## Y2.5Ca0.5Fe4.5Zr0.5O12 (ceramic, garnet, low-porosity sintered material)
Measured results
density: 5.011 g/cm³

## Mn3(PO4)2(H2O)3 (reddingite, natural mineral, may contain a little Fe)
Measured results
density: 3.102 g/cm³

## Mn3O4 (hausmannite)
Measured results
density: 4.876 g/cm³

## MgAl2O4 (spinel, natural stone)
Measured results
density: 3.6 g/cm³

## CaLiAl2(AlBeSi2)O10(OH)2 (C2/c, bityite, 2M1 polytype, calculated from X-ray cell)
Measured results
density: 3.14 g/cm³

## CeN
Measured results
density: 7.89 g/cm³

## U (α, 298 K)
Measured results
density: 19.07 g/cm³

## KV2AlSi3O10(OH)2 (roscoelite, mineral, specific gravity)
Measured results
density: 2.97 g/cm³

## SiO2 (cristobalite, 298 K)
Measured results
density: 2.32 g/cm³

## Cu (at 273 or 293 K)
Measured results
density: 8.96 g/cm³

## Mg3As2 (cubic, 298 K)
Measured results
density: 3.148 g/cm³

## CuFeS2 (chalcopyrite)
Measured results
density: 4.12 g/cm³

## KCl (sylvite, 298 K)
Measured results
density: 1.95 g/cm³

## LiP (P21/c, LiAs type, X-ray density)
Measured results
density: 2.022 g/cm³

## GaAs (cubic, 298 K)
Measured results
density: 5.31 g/cm³

## S (S8 molecular solid, 298 K)
Measured results
density: 2.07 g/cm³

## RaCl2 (Pnma)
Measured results
density: 4.91 g/cm³

## Mo2C (β, hexagonal)
Measured results
density: 9.2 g/cm³

## Cu2SnTe3 (tetragonal)
Measured results
density: 6.21 g/cm³

## GeSe4 (amorphous, bulk glass)
Measured results
density: 4.37 g/cm³

## GaOOH (orthorhombic)
Measured results
density: 5.23 g/cm³

## Na3P (P63/mmc, hexagonal, calculated from crystal structure)
Measured results
density: 1.74 g/cm³

## IrBiS (pyrite-type derivative, ordered, 298 K)
Measured results
density: 12.41 g/cm³

## CrP
Measured results
density: 5.484 g/cm³